Values from experiment

compound	formation enthalpy (measured) [kJ/mol]
TiO (honquiite, 298.15 K)	-542
Al(OH)3 (P21/c, gibbsite, 298 K)	-1293